## Pb (average)
Experimental results
linear thermal expansion coefficient: 30 10⁻⁶/K

## Ga (mean value, solid below melting point)
Experimental results
linear thermal expansion coefficient: 18 10⁻⁶/K

## MgSiO3 (perovskite, along a, 77 to 298 K)
Experimental results
linear thermal expansion coefficient: 8.4 10⁻⁶/K

## SiO2 (amorphous, 289 to 772 K)
Experimental results
linear thermal expansion coefficient: 0.58 10⁻⁶/K

## BN (F-43m, ceramic, zincblende, technical-grade ceramic, approximate guide value, 293 to 1273 K)
Experimental results
linear thermal expansion coefficient: 3.8 10⁻⁶/K

## Al2TiO5 (pseudobrookite, along b, 293 to 1273 K)
Experimental results
linear thermal expansion coefficient: 19 10⁻⁶/K

## La0.50Ba0.07Yb0.08Co4.00Sb12.02 (skutterudite, n-type, up to 450 C)
Experimental results
linear thermal expansion coefficient: 10 10⁻⁶/K

## Ni0.78Cr0.22 (nichrome, 20 wt% Cr)
Experimental results
linear thermal expansion coefficient: 14 10⁻⁶/K

## Cd (mean, mostly over 0-100 C)
Experimental results
linear thermal expansion coefficient: 31 10⁻⁶/K

## TiB2
Experimental results
linear thermal expansion coefficient: 7.3 10⁻⁶/K

## ZnSe (CVD, Raytheon Raytran, 273 K)
Experimental results
linear thermal expansion coefficient: 7.1 10⁻⁶/K

## Al2O3 (ceramic, commercial 99% alumina ceramic, 298 to 473 K)
Experimental results
linear thermal expansion coefficient: 6.7 10⁻⁶/K